Experimental results

Researchers measured CdS (P63mc, wurtzite, low temperature, transmission and reflectivity) and found that its band gap is 2.58 eV.

When Fe2O3 (hematite) is measured, the band gap is 2.2 eV.

Researchers measured Si (amorphous, hydrogenated a-Si:H) and found that its band gap is 1.8 eV.

Researchers measured Fe2O3 (α, corundum type) and found that its band gap is 2.1 eV.

When Cs4SnS4(H2O)3 (orthorhombic) is measured, the band gap is 3.43 eV.

Researchers measured Hg0.784Cd0.216Te (300 K) and found that its band gap is 0.19 eV.

Researchers measured Zn0.88Mn0.12Te (photomodulated reflectance) and found that its band gap is 2.3 eV.

When Y3Fe5O12 (garnet, approximate, electrical conductivity, 298 K) is measured, the band gap is 2.6 eV.

Researchers measured CdSe (295 K) and found that its band gap is 1.8 eV.

Researchers measured In0.52Al0.48As (film, lattice-matched to InP, undoped, absorption edge and photoluminescence) and found that its band gap is 1.45 eV.

Researchers measured LiInS2 (Pna21, orthorhombic, direct) and found that its band gap is 3.57 eV.

When Zn0.94Mg0.06O (film, sputtered from MgO and ZnO targets) is measured, the band gap is 3.38 eV.

Researchers measured GaSb (direct, 300 K) and found that its band gap is 0.7 eV.

When In2Te3 (298 K) is measured, the band gap is 1.0 eV.

Researchers measured ZnO (P63mc, wurtzite, direct, polarisation average, 298 K) and found that its band gap is 3.4 eV.

Researchers measured ZnS (P63mc, wurtzite) and found that its band gap is 3.6 eV.

When SnO2 (P42/mnm, rutile, direct, dipole-forbidden, 298 K) is measured, the band gap is 3.6 eV.

When InSb (extrapolated to 0 K, optical absorption edge, 0 K) is measured, the band gap is 0.25 eV.

Researchers measured ZnSe (300 K) and found that its band gap is 2.73 eV.

When Mg2NiH4 (film, high-temperature cubic, approximate value, resistivity and optical absorption) is measured, the band gap is 1.3 eV.

When GaP (F-43m, zincblende, indirect, 300 K) is measured, the band gap is 2.25 eV.

Researchers measured RbI (10 K) and found that its band gap is 6.26 eV.

Researchers measured GaAs (direct, from fit of gap against temperature, 0 K) and found that its band gap is 1.52 eV.

Researchers measured GaP (F-43m, zincblende, linear extrapolation to 0 K) and found that its band gap is 2.4 eV.